Measured properties

- CuBr (F-43m, zincblende, light holes): hole mass (measured) 1.1 m_e
- Ge (single overall value): hole mass (measured) 0.36 m_e
- Ge (conductivity, 300 K): hole mass (measured) 0.21 m_e
- GaAs (single scalar value): hole mass (measured) 0.5 m_e
- PbSe (Fm-3m, NaCl type, longitudinal, 4.2 K): hole mass (measured) 0.068 m_e
- Mg2Pb (Fm-3m): hole mass (measured) 0.35 m_e
- GaAs (p-type, cyclotron mass, B along [110], heavy holes, 77 K): hole mass (measured) 0.51 m_e
- GaAs (6.7e+19 carriers per cm³, optical effective mass, p-type): hole mass (measured) 0.38 m_e
- InP (F-43m, zincblende, density-of-states, 77 K): hole mass (measured) 0.64 m_e
- PbTe (3e+17 carriers per cm³, p-type, <111> valence band ellipsoids, low temperature, transverse): hole mass (measured) 0.029 m_e
- PbS (band edge, transverse, 4 K): hole mass (measured) 0.075 m_e
- Ge (Fd-3m, diamond, B parallel to [110], heavy holes, 4 K): hole mass (measured) 0.35 m_e